Th0.99Ca0.01O1.99 (ceramic, fluorite, total conductivity in air, below 1100 C, for O) | lab-measured | activation energy of ionic conduction 1.31 eV
PbI2 (extrinsic, 2000 A thick plates, 468 to 548 K) | lab-measured | activation energy of ionic conduction 0.42 eV